{"formula": "Th (at 488 nm)", "source": "lab-measured", "refractive index": 1.3}
{"formula": "GaP (film, IR)", "source": "lab-measured", "refractive index": 2.9}
{"formula": "Ca1.98Na0.015Al1.985Fe0.94Mn0.02Mg0.025Si3.06O12(OH) (at 589 nm, epidote, natural, least principal value)", "source": "lab-measured", "refractive index": 1.7}
{"formula": "BaSi2O5 (at 589 nm, sanbornite, least principal value)", "source": "lab-measured", "refractive index": 1.6}
{"formula": "NaAl3(PO4)2(OH)4 (P21/c, at 589 nm, brazilianite, middle principal value)", "source": "lab-measured", "refractive index": 1.6}
{"formula": "CaMoO4 (at 589 nm, middle principal value)", "source": "lab-measured", "refractive index": 2}
{"formula": "Pb3Bi0.1Nb2O8.15 (in the basal plane)", "source": "lab-measured", "refractive index": 2.6}
{"formula": "Rb2Ni(SO4)2(H2O)6 (at 535 nm, middle principal value)", "source": "lab-measured", "refractive index": 1.5}
{"formula": "Ca5(PO4)3F (at 589 nm, apatite, least principal value, 298 K)", "source": "lab-measured", "refractive index": 1.6}
{"formula": "Cs2Pt(NO2)4Cl2 (isomer with Cl trans to NO2, greatest principal value)", "source": "lab-measured", "refractive index": 1.8}
{"formula": "Na2Fe5(Si8O22)(OH)2 (at 589 nm, riebeckite, middle principal value)", "source": "lab-measured", "refractive index": 1.7}
{"formula": "GaAs (at 900 nm, cubic, point group -43m)", "source": "lab-measured", "refractive index": 3.6}
{"formula": "NaLa(SO4)2(H2O) (at 589 nm, along c)", "source": "lab-measured", "refractive index": 1.6}
{"formula": "CaSO4 (Cmcm, at 656.3 nm, anhydrite, least principal value)", "source": "lab-measured", "refractive index": 1.6}
{"formula": "LiSiAlO4 (at 589 nm, uniaxial form, along c)", "source": "lab-measured", "refractive index": 1.6}
{"formula": "ZnSe (average index, visible)", "source": "lab-measured", "refractive index": 2.6}
{"formula": "SiO2 (amorphous, at 202.54 nm)", "source": "lab-measured", "refractive index": 1.5}
{"formula": "NiSO4(H2O)6 (at 589 nm, tetragonal, relative to air, along c)", "source": "lab-measured", "refractive index": 1.5}
{"formula": "LaF3 (film, at 2000 nm)", "source": "lab-measured", "refractive index": 1.6}
{"formula": "CaTiO3 (at 589 nm)", "source": "lab-measured", "refractive index": 2.3}
{"formula": "CaCO3(H2O)6 (at 589 nm, greatest principal value)", "source": "lab-measured", "refractive index": 1.5}
{"formula": "K2Pt(NO2)4Cl2 (isomer with Cl trans to NO2, greatest principal value)", "source": "lab-measured", "refractive index": 1.8}
{"formula": "CaAl4O7 (at 589 nm, least principal value)", "source": "lab-measured", "refractive index": 1.6}
{"formula": "KAl2(AlSi3O10)(OH)2 (at 589 nm, muscovite, single value for anisotropic crystal)", "source": "lab-measured", "refractive index": 1.6}
{"formula": "Ca3Si6O15(H2O)6 (at 589 nm, okenite, greatest principal value)", "source": "lab-measured", "refractive index": 1.5}
{"formula": "AlAs (at 827 nm, at about 1.5 eV)", "source": "lab-measured", "refractive index": 3}
{"formula": "Al2SiO4F1.962(OH)0.038 (at 589 nm, topaz, least principal value)", "source": "lab-measured", "refractive index": 1.6}
{"formula": "ZnCe(NO3)6(H2O)8 (at 589 nm, middle principal value)", "source": "lab-measured", "refractive index": 1.6}
{"formula": "Na0.784Ca0.216Al1.216Si2.784O8 (at 589 nm, low plagioclase (oligoclase), least principal value)", "source": "lab-measured", "refractive index": 1.5}
{"formula": "K2S3O6 (at 589 nm, middle principal value)", "source": "lab-measured", "refractive index": 1.6}
{"formula": "NaBr (at 2000 nm, cubic)", "source": "lab-measured", "refractive index": 1.6}
{"formula": "H2Ca5(AsO4)4(H2O)4 (C2/c, at 589 nm, sainfeldite, least principal value)", "source": "lab-measured", "refractive index": 1.6}